Reported measurements

Measurements on SnSe2 (film, film by spray pyrolysis at 523 K) yield an optical gap of 1.4 eV.
By experiment, one obtains for SnSe0.8Te0.2 (Te content approximately 20%, near solubility limit, 298 K) an optical gap of 0.6 eV.